{"formula": "GaAs (zincblende, heavy holes)", "source": "measured", "hole mass [m_e]": 0.45}
{"formula": "Pb0.94Mn0.06Se (1.9e+19 carriers per cm³, conductivity mass, p-type, approximate, 77 K)", "source": "measured", "hole mass [m_e]": 0.15}
{"formula": "IrSb3", "source": "measured", "hole mass [m_e]": 0.17}
{"formula": "GaSb (F-43m, zinc blende)", "source": "measured", "hole mass [m_e]": 0.33}
{"formula": "Ge (Fd-3m, diamond, approximately density-of-states)", "source": "measured", "hole mass [m_e]": 0.39}
{"formula": "InSb (F-43m, zincblende, heavy hole, along [111], 4 to 77 K)", "source": "measured", "hole mass [m_e]": 0.45}
{"formula": "In2Te3 (α (ordered, low-temperature), approximate, from transport in intrinsic region)", "source": "measured", "hole mass [m_e]": 1.1}
{"formula": "AgBr (polaron mass, L point, perpendicular to 111, along perpendicular to [111])", "source": "measured", "hole mass [m_e]": 0.79}
{"formula": "C (Fd-3m, diamond, effective mass from Hall data, natural p-type)", "source": "measured", "hole mass [m_e]": 0.75}
{"formula": "SnS (approximate, along c)", "source": "measured", "hole mass [m_e]": 1}
{"formula": "InSb (along [100], heavy holes, 20 K)", "source": "measured", "hole mass [m_e]": 0.32}
{"formula": "GaAs (F-43m, zincblende, conductivity, 300 K)", "source": "measured", "hole mass [m_e]": 0.34}
{"formula": "SiC (6H, density-of-states, 300 K)", "source": "measured", "hole mass [m_e]": 1}
{"formula": "TlTe (density-of-states)", "source": "measured", "hole mass [m_e]": 0.5}
{"formula": "InSb (1e+14 carriers per cm³, along [100], 10 to 65 K)", "source": "measured", "hole mass [m_e]": 0.34}
{"formula": "Si (isotropic spherical-band approximation, light holes, 4 K)", "source": "measured", "hole mass [m_e]": 0.16}
{"formula": "TiO2 (anatase, 298 K)", "source": "measured", "hole mass [m_e]": 0.8}
{"formula": "Ge (Fd-3m, diamond, effective average)", "source": "measured", "hole mass [m_e]": 0.37}
{"formula": "InAs (F-43m, zincblende, averaged, heavy holes)", "source": "measured", "hole mass [m_e]": 0.4}
{"formula": "GaN (P63mc, wurtzite, single value)", "source": "measured", "hole mass [m_e]": 0.8}
{"formula": "HgTe (p-type, band edge, heavy holes)", "source": "measured", "hole mass [m_e]": 0.53}
{"formula": "Si (Fd-3m, diamond, average over warped band, light holes)", "source": "measured", "hole mass [m_e]": 0.15}
{"formula": "ZnTe (along [100], light holes)", "source": "measured", "hole mass [m_e]": 0.154}
{"formula": "PbS (valence band edge, single ellipsoid, units of m0, longitudinal)", "source": "measured", "hole mass [m_e]": 0.105}